Values from experiment

As measured, KIO3 (3s, charging-corrected, relative to vacuum, for K) is found to have a core-level binding energy of 38.4 eV.